Reported measurements

composition	heat capacity (experimental) [J/(mol K)]
ZrH2 (298 K)	30.96
Mn3O4 (298 K)	139.3
AlN (98.92% AlN, 1.08% Al2O3, 298.15 K)	30.08
Fe (solid)	25.5
Tb (298 K)	28.6
In	27.3
Pr2O3 (298.15 K)	117.9
Be (mean over range, 318 to 323 K)	16.79
MoS2 (P63/mmc, molybdenite (C7), 298 K)	63.47
Na (298.15 K)	28.23
Mg2SiO4 (forsterite)	110
Al2F6(H2O)7 (mean over range, 288 to 326 K)	423
Be2C (293 K)	42
S (mean over temperature range, 288 to 370 K)	24.74
FeCl2 (R-3m, 298 K)	76.7
Ir (273 K)	24.8
Fe2O3 (hematite)	107
ZnTe (298 K)	49.79
PbO (Pca21, massicot, orthorhombic, 298 K)	45.81
Cu (oxygen-free copper, 99.92% min, 273 to 373 K)	24.5
Cd (mean over the range, 273 to 373 K)	25.9
TeO2 (tetragonal, 298 K)	64.06
As (R-3m, α, 298 K)	24.6
MgV2O6 (295.95 K)	165.5